Laboratory data

C ((111) face, diamond) | measured | surface energy 5.5 J/m²
NaCl (Fm-3m, (100) face, halite) | measured | surface energy 0.3 J/m²